Measured properties

[measured] HIO3 (at 1152.3 nm, α, d14, relative to d36 of ADP): second-harmonic coefficient = 5 pm/V
[measured] BaTiO3 (at 1060 nm, tetragonal, d33, rescaled to newer KDP d36): second-harmonic coefficient = 5.5 pm/V